Experimental results

Pb5Ge2SiO11 (Czochralski-grown, along c, 298 K) by measurement -> static permittivity 150
KCl (Fm-3m, NaCl structure, 300 K) by measurement -> static permittivity 4.86